| composition | shear modulus [GPa], experimental |
|---|---|
| Mn2SiO4 (olivine, isotropic average, 298 K) | 54 |
| Pb (minimum over crystal directions, 298 K) | 4.9 |
| Cd (hcp) | 24.6 |
| KBr (polycrystal, 97% dense) | 8 |
| TlBr (Pm-3m) | 8.7 |
| Al67Ti25Ni8 (Pm-3m, L1_2) | 82 |
| Pt | 59.7 |
| CaF2 (fluorite) | 42.5 |
| Al2O3 (R-3c, ceramic, α, 99.5% purity commercial ceramic) | 152 |
| Ca5(PO4)3(OH) (hydroxyapatite) | 44.5 |
| Ti (99.8-99.9% pure) | 44.5 |
| SiC (α) | 165 |
| NaI (Fm-3m, polycrystal, NaCl structure, Voigt-Reuss-Hill average of single-crystal constants, 298 K) | 8.59 |
| Cd (minimum over directions, along 30 deg from c) | 18.04 |
| Al2O3 (R-3c, ceramic, α, 99.5% pure, not fully dense (3.87 g/cm3)) | 151 |
| Au ((111) face, relaxed modulus for {111}<11-2> slip system, derived from measured elastic constants, not polycrystal average, along [11-2]) | 20.9 |
| Ni2SiO4 (olivine, Hill average of single-crystal constants, 298 K) | 80.7 |
| Yb2O3 (Ia-3, polycrystal, Mn2O3 type, 298 K) | 72.89 |
| CaCO3 (calcite) | 34.3 |
| Gd | 22 |
| Ti3AlCN (polycrystal, un-annealed) | 137 |
| ZnO (film, effective C44 of textured film, density 12% below crystal) | 33 |
| Fe (approximate, 298 K) | 85 |
| LiH (polycrystal, 7Li isotope, Voigt average of single-crystal constants, 298 K) | 36.5 |
| W (isotropic average from single-crystal elastic constants, 297 K) | 160.1 |
| MgAl2O4 (Fd-3m, spinel, sample density 3.510 g/cm3, 298 K) | 101.9 |
| Ce (298 K) | 11.99 |
| Y1.82Th0.09O2.91 (ceramic, single-phase Y2O3 + 9 mol% ThO2, under 1% porosity, 673 K) | 64.26 |
| Sn (tetragonal, along 45.7 deg from c) | 17.848 |
| ZrC (carbon-deficient, C/Zr 0.94-0.89, 298 K) | 172 |
| Ca55Mg25Cu20 (amorphous) | 10.81 |
| TlCl (Pm-3m, CsCl type, Hill average from single-crystal constants, 298 K) | 9.43 |